{"formula": "TaC (for C, 2073 to 2973 K)", "source": "experimental", "activation energy of diffusion [kcal/mol]": 86}